| formula | density [g/cm³], measured |
|---|---|
| FeSiO3 (orthoferrosilite (orthorhombic)) | 3.96 |
| Ca2B6O11(H2O)5 (colemanite, given as specific gravity) | 2.42 |